[measured] ZnS (F-43m, sphalerite, above 1 MHz): static permittivity = 7.9
[measured] NiWO4 (P2/c, ceramic, wolframite, microwave frequency): static permittivity = 13.3
[measured] BeO (ceramic, at 1 MHz): static permittivity = 7
[measured] BaTiO3 (tetragonal, approximate, below 1e8 Hz, 293 to 353 K): static permittivity = 1200
[measured] LiNbO3 (in the basal plane): static permittivity = 43
[measured] KH2AsO4 (constant strain (clamped), along a): static permittivity = 53
[measured] SiC (β): static permittivity = 9.92
[measured] SiO2 (amorphous, vitreous silica, at 1 MHz, high hydroxyl, low alkali, 298 K): static permittivity = 3.95
[measured] TlBr: static permittivity = 29.8
[measured] SiO2 (amorphous, fused quartz): static permittivity = 3.8
[measured] Ca2Nb2O7 (at 50 MHz, approximate, along c): static permittivity = 45
[measured] PbZr0.8Ti0.2O3 (film, at 1 kHz, random orientation): static permittivity = 481
[measured] CaSO4(H2O)2 (eps11 component, along a, 298 K): static permittivity = 5.1
[measured] BeO (ceramic, at 25 GHz, 99.5% BeO ceramic, 298 K): static permittivity = 6.3
[measured] LaScO3 (amorphous, film, thin film on Si): static permittivity = 28
[measured] K4Fe(CN)6(H2O)3 (small AC field, along b, 218.5 K): static permittivity = 6
[measured] BaTiO3 (at 100 kHz, along c, 298 K): static permittivity = 180
[measured] TeO2 (paratellurite, constant stress, along c): static permittivity = 24.7
[measured] ZnS (component 11, clamped, at 10 kHz, 298 K): static permittivity = 8.32
[measured] Ge (p-type, 20 ohm cm, at 61 GHz, 77 K): static permittivity = 15.8
[measured] Ag6Mo10O33 (ceramic, microwave frequency, sintered at 500 °C): static permittivity = 14
[measured] RbHSO4 (orthorhombic, along c): static permittivity = 10
[measured] Pb1.2Ca1.8MgNb2O9 (ceramic, at microwave frequency): static permittivity = 66
[measured] Si (representative value, very low audio frequency, 298 K): static permittivity = 11.8